formula, source, activation energy of diffusion [eV]
"NaCl (for Ca, 703 to 1023 K)", lab-measured, 0.9
"LiF (Fm-3m, NaCl type, for F, 853 to 1103 K)", lab-measured, 2.3
"Al (fcc, for Al)", lab-measured, 1.31
"Fe2O3 (R-3c, α, hematite, corundum, fixed oxygen pressure, for O, 1173 to 1523 K)", lab-measured, 3.39
"Pb (for In, 437 to 493 K)", lab-measured, 1.16
"GaSb (fast component, for Li, 550 to 930 K)", lab-measured, 0.7
"Si (interstitial Li, for Li)", lab-measured, 0.655
"CdTe (fastest component of multi-part profile, for I)", lab-measured, 0.21
"Si (for K, 1073 to 1373 K)", lab-measured, 0.76
"KAlSi3O8 (orthoclase, natural Or94 sample, under hydrothermal pressure, cylindrical diffusion model, for Rb, 973 to 1073 K)", lab-measured, 3.1656
"CaSiO3 (α, for Ca)", lab-measured, 4.8
"Zr (α, for N, 1623 to 1973 K)", lab-measured, 2.4718
"Si (intrinsic doping conditions, for As)", lab-measured, 4.1
"La0.8Sr0.2CoO3 (tabulated as chemical diffusion, 1 atm, for O)", lab-measured, 2.2
"Bi2O3 (monoclinic, for Bi, 873 to 983 K)", lab-measured, 0.9
"Si (interstitial diffusion, for H, 1365 to 1473 K)", lab-measured, 0.48
"Tl (hexagonal, for Tl, along c)", lab-measured, 0.99304
"Si (for H, 1273 to 1473 K)", lab-measured, 0.47
"CsCl (vacancies plus vacancy pairs, for Cs, 633 to 733 K)", lab-measured, 1.35
"GaAs (Be concentration about 1e19 cm-3, for Be)", lab-measured, 1.95
"Ag0.55Mg0.45 (β, for Ag, 873 to 973 K)", lab-measured, 1.7172
"Si (for Au, 973 to 1573 K)", lab-measured, 0.39
Ni (for D), lab-measured, 0.415
"GaAs (for S, 1023 to 1273 K)", lab-measured, 1.6